Experimental results

- BaTiO3 (at 633 nm, r51): Pockels coefficient (measured) 1640 pm/V
- ZnS (at 633 nm, β, r41, clamped): Pockels coefficient (measured) -1.6 pm/V
- RbTiOAsO4 (at 632.8 nm, r51, unclamped, 298 K): Pockels coefficient (measured) 12 pm/V
- (NH4)2Mn2(SO4)3 (at 546 nm, langbeinite, r41, unclamped): Pockels coefficient (measured) 0.6 pm/V
- CuCl (r41, unclamped, 298 K): Pockels coefficient (measured) 3.6 pm/V
- CdTe (at 27950 nm, r41, unclamped): Pockels coefficient (measured) 5 pm/V
- KH2PO4 (r63): Pockels coefficient (measured) 9.7 pm/V
- BaTiO3 (at 546 nm, tetragonal, r13 (= r23)): Pockels coefficient (measured) 8 pm/V
- NaNH4SeO4(H2O)2 (phase I, orthorhombic, r52, 296 K): Pockels coefficient (measured) 0.07 pm/V
- Ba2NaNb5O15 (at 633 nm, effective rc = r33-(n1/n3)^3 r13, unclamped): Pockels coefficient (measured) 34 pm/V
- Sn2P2S6 (at 633 nm, monoclinic, r221, unclamped, 298 K): Pockels coefficient (measured) 92 pm/V
- Ba2NaNb5O15 (at 633 nm, orthorhombic, r51, low frequency (unclamped)): Pockels coefficient (measured) 90 pm/V